For TaGe0.5Si1.5, the band gap is zero. Ca5(PO4)2(SiO4) is an insulator whose band gap is 5.16 eV.